Researchers measured PdSi (MnP type) and found that its unit cell is a = 5.599 Å, b = 3.381 Å, c = 6.133 Å. Researchers measured Al2(PO4)(OH)3 (augelite) and found that its unit cell is a = 13.124 Å, b = 7.988 Å, c = 5.088 Å. When SmBa2Cu3O7 (ceramic, orthorhombic 1-2-3, oxygen content 7-delta) is measured, the unit cell is a = 3.85 Å, b = 3.91 Å, c = 11.737 Å. When Dy2Ni10B5 (298 K) is measured, the unit cell is a = 17.602 Å, b = 9.01 Å, c = 9.47 Å.